## Y0.5Si9.75Al2.25N15.25O0.75 (P31c, α-Si3N4 solid solution (α-sialon))
Measured results
unit cell: a = 7.83 Å, c = 5.71 Å

## BaCeO3 (perovskite, cubic or pseudocubic cell)
Measured results
unit cell: a = 4.39 Å

## GaAs (approximate, given as unit cell diameter)
Measured results
unit cell: a = 5.65 Å

## LiI
Measured results
unit cell: a = 6.04 Å

## PdBe (Pm-3m, CsCl type)
Measured results
unit cell: a = 2.82 Å

## NaWO3 (perovskite, cubic or pseudocubic perovskite cell)
Measured results
unit cell: a = 3.86 Å

## Cu1.87Ba6Zn1.06Sn4S16 (cubic)
Measured results
unit cell: a = 14.56 Å

## Ca6Hf19O44 (R-3c, powder)
Measured results
unit cell: a = 18.24 Å, c = 17.61 Å

## CrO2
Measured results
unit cell: a = 4.41 Å

## Ca2B5SiO9(OH)5 (howlite)
Measured results
unit cell: a = 8.61 Å, b = 9.35 Å, c = 12.81 Å

## Pb10(PO4)6Br2 (P63/m, apatite)
Measured results
unit cell: a = 10.06 Å, c = 7.36 Å

## Y2O2S (P-3m1, La2O3 type)
Measured results
unit cell: a = 3.78 Å, c = 6.56 Å

## Na0.8Ir4Sb11Sn (Im-3, filled skutterudite)
Measured results
unit cell: a = 9.27 Å

## MoNi (δ, tetragonal)
Measured results
unit cell: a = 9.11 Å, c = 8.85 Å

## Po (α, cubic, 283 K)
Measured results
unit cell: a = 3.35 Å

## Sr5(PO4)3F (apatite)
Measured results
unit cell: a = 9.71 Å, c = 7.28 Å

## RhS2 (pyrite type)
Measured results
unit cell: a = 5.58 Å

## CeO1.681 (cubic, 298 K)
Measured results
unit cell: a = 11.11 Å

## AlN
Measured results
unit cell: a = 3.11 Å

## Ba4Ti12O27 (monoclinic)
Measured results
unit cell: a = 19.82 Å, b = 11.45 Å, c = 9.92 Å

## Fe2GeO5 (powder, kyanite, 298 K)
Measured results
unit cell: a = 7.52 Å, b = 8.35 Å, c = 5.91 Å

## MgB2 (hexagonal)
Measured results
unit cell: a = 3.09 Å, c = 3.52 Å

## DyFe6Sn6 (P6/mmm, YCo6Ge6 type)
Measured results
unit cell: a = 5.41 Å, c = 4.46 Å

## Fe3C (orthorhombic)
Measured results
unit cell: a = 4.52 Å, b = 5.07 Å, c = 6.73 Å